composition & method & melting point [°C] \\
\hline
LiAlSi2O6 (β-spodumene) & experiment & 1420 \\
KNiF3 (cubic perovskite) & experiment & 1130 \\
Na2Cu(CN)3 & experiment & 375 \\
Fe (δ, bcc) & experiment & 1539 \\
Mo5Si3 (D8m) & experiment & 2160 \\
NH3OHI & experiment & 83 \\
Rb2BeF4 (α) & experiment & 807 \\
NaOH & experiment & 320 \\